Laboratory data

[measured] Na3RuO4 (4.2 K): magnetic order = antiferromagnetic
[measured] HoCu3Fe4O12 (Pn-3, A-site-ordered quadruple perovskite): magnetic order = ferrimagnetic
[measured] Sm (nine-layer ABCBCACAB stacking): magnetic order = antiferromagnetic
[measured] TbFe2Ge2 (incommensurate): magnetic order = antiferromagnetic
[measured] HCrO2: magnetic order = antiferromagnetic
[measured] YCo5 (P6/mmm, CaCu5 type): magnetic order = ferromagnetic
[measured] (V0.9625Cr0.0375)2O3: magnetic order = antiferromagnetic
[measured] DyFe3(BO3)4 (P3_121): magnetic order = antiferromagnetic
[measured] Pt3Fe (Pm-3m, L1_2, fully ordered, not cold worked): magnetic order = antiferromagnetic
[measured] FeSn (P6/mmm, B35, canted spins in basal plane): magnetic order = antiferromagnetic
[measured] La2CuRuO6 (P21/c): magnetic order = ferrimagnetic
[measured] Pt2FeCu (P4/mmm, tulameenite): magnetic order = ferromagnetic
[measured] BiCrO3 (pseudo-triclinic perovskite): magnetic order = antiferromagnetic
[measured] CsMnF4: magnetic order = ferromagnetic
[measured] KMnF3 (canted with weak ferromagnetic component below about 82 K): magnetic order = antiferromagnetic
[measured] Nd2Co12P7: magnetic order = antiferromagnetic